compound, source, unit cell
CW2 (fcc cubic), measured, a = 4.25 Å
"SmCo3B2 (P6/mmm, 298 K)", measured, c = 2.991 Å
PbTe (300 K), measured, a = 6.46 Å
KPbBr3(H2O), measured, "a = 4.414 Å, b = 19.728 Å, c = 8.904 Å"
"ThP (Fm-3m, NaCl type, P-deficient)", measured, a = 5.83 Å
Tl0.5Pb0.5Sr2Ca2Cu3O9 (P4/mmm), measured, "a = 3.821 Å, b = 3.821 Å, c = 15.294 Å"
K6P6O18(KNO3)(H2O), measured, "a = 9.7 Å, b = 9.749 Å, c = 6.543 Å"
Rb3PaF8 (fcc), measured, a = 9.6 Å
LiMg0.5Mn1.5O4 (spinel), measured, a = 8.18 Å
"CoHf (Pm-3m, CsCl type)", measured, a = 3.164 Å
BaFe12O19 (magnetoplumbite), measured, "a = 5.89 Å, c = 23.2 Å"
"Al1.97Cr0.03O3 (R-3c, powder, corundum, natural ruby, sample Lon)", measured, "a = 4.761 Å, c = 12.995 Å"
"Al2O3 (κ, hexagonal)", measured, "a = 9.71 Å, c = 17.86 Å"
"Sr2FeMoO6 (I4/mmm, double perovskite)", measured, "a = 5.58 Å, c = 7.9 Å"
"TlY (Pm-3m, CsCl type, 298 K)", measured, a = 3.751 Å
"MoSe2 (P63/mmc, powder, 2H)", measured, "a = 3.289 Å, c = 12.92 Å"